{"formula": "Al2SiO5 (kyanite, printed as specific gravity)", "source": "measured", "density [g/cm³]": 3.6}
{"formula": "Pt (spectroscopically pure, 293 K)", "source": "measured", "density [g/cm³]": 21.447}
{"formula": "HBr(H2O) (R3m, X-ray density, 91 K)", "source": "measured", "density [g/cm³]": 2.497}
{"formula": "Ni (293 K)", "source": "measured", "density [g/cm³]": 8.9}
{"formula": "W (Im-3m, bcc, theoretical full density)", "source": "measured", "density [g/cm³]": 19.32}
{"formula": "Mg1.8Fe0.2SiO4 (olivine, 1000 K)", "source": "measured", "density [g/cm³]": 3.275}
{"formula": "Y5Si3 (Mn5Si3 type)", "source": "measured", "density [g/cm³]": 4.46}
{"formula": "Al (99.5% purity (1350 aluminum), 293 K)", "source": "measured", "density [g/cm³]": 2.705}
{"formula": "MnS (Fm-3m, NaCl structure)", "source": "measured", "density [g/cm³]": 3.99}
{"formula": "LuBr3 (rhombohedral)", "source": "measured", "density [g/cm³]": 5.17}
{"formula": "FeSi (ε (cubic), 300 K)", "source": "measured", "density [g/cm³]": 6.2}
{"formula": "Fe0.94S (pyrrhotite, 298 K)", "source": "measured", "density [g/cm³]": 4.603}
{"formula": "PbWO4 (I41/a, stolzite)", "source": "measured", "density [g/cm³]": 8.2}
{"formula": "Ca3(PO4)2 (α, directly measured, not X-ray)", "source": "measured", "density [g/cm³]": 2.814}
{"formula": "Na2Si22O41(OH)8(H2O)6 (kenyaite, calculated from X-ray cell)", "source": "measured", "density [g/cm³]": 2.33}
{"formula": "FeSiF6(H2O)6 (298 K)", "source": "measured", "density [g/cm³]": 1.961}
{"formula": "InP (300 K)", "source": "measured", "density [g/cm³]": 4.791}
{"formula": "NaAlSiO4 (carnegieite)", "source": "measured", "density [g/cm³]": 2.5}
{"formula": "MgSiO3 (enstatite (orthorhombic pyroxene))", "source": "measured", "density [g/cm³]": 3.175}
{"formula": "K2LiPdF6 (Fm-3m, cubic, calculated from X-ray cell)", "source": "measured", "density [g/cm³]": 3.745}
{"formula": "NaCrSi2O6 (C2/c, kosmochlor, calculated from X-ray cell)", "source": "measured", "density [g/cm³]": 3.6}
{"formula": "CoO (298 K)", "source": "measured", "density [g/cm³]": 6.5}
{"formula": "ZrSiO4 (zircon, theoretical density)", "source": "measured", "density [g/cm³]": 4.56}
{"formula": "Hf2Al3", "source": "measured", "density [g/cm³]": 8.036}
{"formula": "ScB12 (tetragonal, theoretical density)", "source": "measured", "density [g/cm³]": 2.89}
{"formula": "Ag (Fm-3m, 3C, pure)", "source": "measured", "density [g/cm³]": 10.5}
{"formula": "H2O (P63/mmc, ice Ih, 253 K)", "source": "measured", "density [g/cm³]": 0.9197}
{"formula": "KFe3(SO4)2(OH)6 (R-3m, jarosite)", "source": "measured", "density [g/cm³]": 3.127}
{"formula": "Cu2Se (Fm-3m, α)", "source": "measured", "density [g/cm³]": 6.8}
{"formula": "Na2HAsO4(H2O)7 (P21/c)", "source": "measured", "density [g/cm³]": 1.874}
{"formula": "Cu2SnTe3 (cubic, X-ray density from lattice parameters)", "source": "measured", "density [g/cm³]": 6.29}
{"formula": "Cs2SO4 (α, 293 K)", "source": "measured", "density [g/cm³]": 4.243}